Values from experiment

In the laboratory, Cd0.017Zn0.983O (film) shows a band gap of 3.18 eV.

In the laboratory, SiC (P63mc, 2H, indirect, exciton energy gap (exciton binding energy not added), 4 K) shows a band gap of 3.33 eV.